| Crystal | E_g (eV) |
|---|---|
| tantalum monoboride | 0 |
| LaMg0.6667Ta0.3333O3 | 4.6 |